## AgReO4 (298 K)
Measured results
standard entropy: 37 cal/(mol K)

## PrP (298 K)
Measured results
standard entropy: 20 cal/(mol K)